Measured properties

According to lab measurements, Ca3(AsO4)2(H2O)10 (P-1, at 589 nm, rauenthalite, greatest principal value) has a refractive index of 1.6.
In the laboratory, C (Fd-3m, diamond, average index) shows a refractive index of 2.4.
According to lab measurements, YAlO3 (at 587.6 nm, middle principal value) has a refractive index of 2.
In the laboratory, CaPt(CN)4(H2O)5 (at 589 nm, least principal value, 298 K) shows a refractive index of 1.6.